Pb(Hf0.53Ti0.47)O3 (ceramic, perovskite, low-density ceramic near morphotropic phase boundary) by measurement -> static permittivity 800
Si (semi-insulating, microwave) by measurement -> static permittivity 12
LiIO3 (α, clamped, in the basal plane, 253 K) by measurement -> static permittivity 7.9
NiTa2O6 (ceramic, at microwave frequencies) by measurement -> static permittivity 25
CdTe (clamped) by measurement -> static permittivity 9.4
Cu2O (cuprite, at 0.1 MHz, 298 K) by measurement -> static permittivity 7.6
Ni(NH4)2(SO4)2(H2O)6 (second principal value, monoclinic crystal) by measurement -> static permittivity 5.4
(Zr0.8Sn0.2)TiO4 (ceramic, at 6.5 GHz, 0.2 wt% MgO added) by measurement -> static permittivity 37
PbBr2 (Pnma, C23, at 0.5 to 1 MHz) by measurement -> static permittivity 30
AgNO3 (at 3 MHz) by measurement -> static permittivity 9
ZnO (300 K) by measurement -> static permittivity 8.1
SiO2 (amorphous, fused silica, 10^2 to 10^10 Hz, 298 K) by measurement -> static permittivity 3.8
SiC (P63mc, α) by measurement -> static permittivity 9.8
MgAl2O4 (spinel) by measurement -> static permittivity 8.5
K2SO4 (orthorhombic, static; brachy axis, along a) by measurement -> static permittivity 6.1
InAs (F-43m, zincblende, 300 K) by measurement -> static permittivity 15
NaCl (low audio frequency, representative value, 298 K) by measurement -> static permittivity 5.9
ZnSe (zincblende, unclamped) by measurement -> static permittivity 9.1
Sr(NO3)2 (at 167 kHz) by measurement -> static permittivity 5.3
Al2O3 (ceramic, at 1 MHz, typical commercial alumina, 298 K) by measurement -> static permittivity 9
Sr(Eu0.5Ta0.5)O3 (ceramic, microwave frequency) by measurement -> static permittivity 30
NdGaO3 (orthorhombic perovskite, at 10 GHz, 77 K) by measurement -> static permittivity 23
Na0.9Ba0.1Nb0.9Ti0.1O3 (ceramic, 298 K) by measurement -> static permittivity 1000
PbS (galena, from infrared data, 77 K) by measurement -> static permittivity 190